Reported measurements

Measurements on Ba(Ho0.5Ta0.5)O3 ((NH4)3FeF6 type ordered perovskite) yield a unit cell of a = 8.44 Å.

By experiment, one obtains for Sr2Cu7(AsO4)6 (293 K) a unit cell of a = 5.14 Å, b = 8.35 Å, c = 11.17 Å.

Measurements on Nb2O5 (zeta, B2/b setting, monoclinic angle is gamma) yield a unit cell of a = 12.73 Å, b = 5.56 Å, c = 4.88 Å.

By experiment, one obtains for Ga2Se3 (I41/acd, β, tetragonal, large cell) a unit cell of a = 23.23 Å, c = 10.83 Å.

By experiment, one obtains for UGa2 (orthorhombic, ferromagnetic state, 4.2 K) a unit cell of a = 4.19 Å, b = 7.29 Å, c = 4.01 Å.

By experiment, one obtains for BaTiO3 (tetragonal, phase stable 0 to 120 C) a unit cell of a = 3.99 Å, c = 4.03 Å.

Measurements on Mn7C3 (Cr7C3 type) yield a unit cell of a = 13.9 Å, c = 4.54 Å.

By experiment, one obtains for Ba2Si3O8 (monoclinic) a unit cell of b = 4.69 Å.

By experiment, one obtains for Ag8SiS6 (orthorhombic) a unit cell of b = 7.45 Å.

Measurements on Ag0.85Ge0.15 (P63/mmc, hcp, metastable, quenched from the liquid) yield a unit cell of a = 2.89 Å, c = 4.72 Å.

Measurements on V3Sn (Pm-3n, A15) yield a unit cell of a = 4.98 Å.

Measurements on Cs2S6 (triclinic) yield a unit cell of a = 11.53 Å, b = 9.17 Å, c = 4.67 Å.

By experiment, one obtains for Cd5(PO4)2SiO4 (silicocarnotite type) a unit cell of a = 6.69 Å, b = 14.99 Å, c = 10.14 Å.

By experiment, one obtains for AsS (realgar) a unit cell of a = 9.32 Å, b = 13.53 Å, c = 6.58 Å.

By experiment, one obtains for Zr0.897Ca0.103O1.897 (Fm-3m, powder, fluorite, 10.3 mol% CaO) a unit cell of a = 5.11 Å.

By experiment, one obtains for Cd (hcp) a unit cell of a = 2.97 Å.

Measurements on PuSi2 (I41/amd, ThSi2 type) yield a unit cell of a = 3.98 Å, c = 13.58 Å.

Measurements on BaNH (rocksalt-based, deuterated, BaND) yield a unit cell of a = 5.86 Å.

Measurements on In0.5Lu0.5Fe2O4 (R-3m, (1,1)-type) yield a unit cell of a = 3.38 Å, c = 25.58 Å.

Measurements on Ce0.2Y0.8PdAl (P-62m, ZrNiAl type, 298 K) yield a unit cell of a = 7.23 Å, c = 3.97 Å.

Measurements on Cu2MnGeS4 (orthorhombic) yield a unit cell of c = 6.24 Å.

Measurements on FeSi2 (β (luobushaite)) yield a unit cell of a = 9.87 Å, b = 7.78 Å, c = 7.83 Å.

By experiment, one obtains for La2CuO4 (orthorhombic, distorted K2NiF4 type, reported as Abma, a < b) a unit cell of a = 5.36 Å.

By experiment, one obtains for C (powder, new allotrope from Ries crater, not graphite) a unit cell of a = 8.95 Å, c = 14.08 Å.